Reported measurements

composition	melting point (experimental) [°C]
Ti3Cu4 (incongruent, peritectic)	918